composition	activation energy of diffusion (measured) [kJ/mol]
Cu2S (for Ag, 583 to 1193 K)	19.18
Cu0.855Sn0.145 (β, intrinsic diffusion coefficient, for Sn, 874 to 993 K)	144
In0.12Pb0.88 (polycrystal, for Pb, 468 to 558 K)	64
CoFe (polycrystal, α, for Fe, 1068 to 1218 K)	230.3
Sn (for Sn, along c, 455 to 500 K)	108.9
Zr (α, for O)	212.69
Ca5(PO4)3F (apatite, natural apatite, fit below about 600 K, for He)	138
Y (α, for Co, 1290 to 1620 K)	83.3
Al2O3 (preannealed in air, for O)	615
Co0.486Ga0.514 (polycrystal, for Co)	311.6
Na (bcc, for Na)	43.9
MoO3 (for C, 573 to 723 K)	88.76